Measured properties

## Ga (residual resistivity subtracted, 150 K)
Measured results
resistivity: 6.8 μΩ cm

## Al (chemically pure, 273 K)
Measured results
resistivity: 2.62 μΩ cm

## Ti (ideal part, residual resistivity subtracted, 298 K)
Measured results
resistivity: 46.1 μΩ cm

## Cu (313 K)
Measured results
resistivity: 1.8027 μΩ cm

## Zn (conductivity, zero frequency, 298 K)
Measured results
resistivity: 5.99 μΩ cm

## Fe (α, bcc, 293 K)
Measured results
resistivity: 10 μΩ cm

## Eu (polycrystal, 273.2 K)
Measured results
resistivity: 89 μΩ cm

## Co (273 K)
Measured results
resistivity: 6.35 μΩ cm

## As (293 K)
Measured results
resistivity: 31 μΩ cm

## Al (residual resistivity subtracted, 295 K)
Measured results
resistivity: 2.7 μΩ cm

## Pb (fcc, 293 K)
Measured results
resistivity: 19.2 μΩ cm

## Ag (conductivity, 999.8 fine, 373 K)
Measured results
resistivity: 2.13 μΩ cm

## Tl (residual resistivity subtracted, 150 K)
Measured results
resistivity: 7.5 μΩ cm

## SNBr0.4 (brominated polymeric (SN)x, quasi-one-dimensional conductor, chain direction presumed, 298 K)
Measured results
resistivity: 25 μΩ cm

## Nb55Ir45 (amorphous)
Measured results
resistivity: 161 μΩ cm

## As (brittle metallic allotrope)
Measured results
resistivity: 33 μΩ cm

## Pt0.552Rh0.448 (nominal 30 wt% Rh)
Measured results
resistivity: 19 μΩ cm

## TiN0.97 (300 K)
Measured results
resistivity: 40 μΩ cm

## Rb
Measured results
resistivity: 11.24 μΩ cm

## ZrTe5 (orthorhombic, along a, 298 K)
Measured results
resistivity: 700 μΩ cm

## Cd (electrical conductivity, 298 K)
Measured results
resistivity: 6.85 μΩ cm

## Cs (Im-3m, bcc, 293 K)
Measured results
resistivity: 20.46 μΩ cm

## Fe (given as conductivity, 298 K)
Measured results
resistivity: 10 μΩ cm

## Sc (293 K)
Measured results
resistivity: 50.9 μΩ cm